## Cr (Im-3m, bcc, enthalpy of atomization, 298 K)
Lab-measured results
cohesive energy: 95 kcal/mol

## Si (standard enthalpy of atomisation)
Lab-measured results
cohesive energy: 106 kcal/mol

## BeF2 (β-cristobalite)
Lab-measured results
cohesive energy: 359.4 kcal/mol

## Rb (0 K)
Lab-measured results
cohesive energy: 19.8 kcal/mol

## AlSb (F-43m, zincblende)
Lab-measured results
cohesive energy: 165 kcal/mol

## Ti (sublimation enthalpy at 25 C, 298 K)
Lab-measured results
cohesive energy: 112.1 kcal/mol

## In (heat of atomization at 298 K, 298 K)
Lab-measured results
cohesive energy: 58 kcal/mol

## Er (P63/mmc, hcp, heat of sublimation at 25 C, 298 K)
Lab-measured results
cohesive energy: 76.086 kcal/mol

## Ge (standard enthalpy of formation of gaseous atoms)
Lab-measured results
cohesive energy: 90 kcal/mol

## K (enthalpy of atomization at 298 K, 298 K)
Lab-measured results
cohesive energy: 21.42 kcal/mol

## Tl (α, heat of sublimation at 25 C, 298 K)
Lab-measured results
cohesive energy: 42.8 kcal/mol

## Cr (latent heat of vaporization)
Lab-measured results
cohesive energy: 89.4 kcal/mol